## PbZr0.5Ti0.5O3 (film, (001)-oriented film on substrate)
Experimental results
piezoelectric coefficient d31: -100 pC/N